[experimental] Ti (P63/mmc, polycrystal, α (hcp), untextured, approximate, 298 K): shear modulus = 42 GPa
[experimental] B4C (ceramic, hot pressed, 21.7 wt% C): shear modulus = 188 GPa
[experimental] Cs (Im-3m, bcc): shear modulus = 0.66 GPa
[experimental] PbS (galena, 298 K): shear modulus = 31.9 GPa
[experimental] Al: shear modulus = 28 GPa
[experimental] La (hexagonal): shear modulus = 14 GPa
[experimental] V2AlC (polycrystal): shear modulus = 116 GPa
[experimental] RbMnF3: shear modulus = 34.1 GPa
[experimental] Rh (298 K): shear modulus = 150 GPa
[experimental] C (Fd-3m, diamond, Hill average from single-crystal moduli, 298 K): shear modulus = 535.7 GPa
[experimental] (HfO2)0.9(Y2O3)0.1 (Fm-3m, fluorite, Hill average from single-crystal constants, 298 K): shear modulus = 84.1 GPa
[experimental] Ni (polycrystal, cast block, average over directions): shear modulus = 76.7 GPa